When ZnS (at 1064 nm, α (hexagonal), d15) is measured, the second-harmonic coefficient is 6.7 pm/V. When LiB3O5 (d33, magnitude, sign undetermined) is measured, the second-harmonic coefficient is 0.04 pm/V.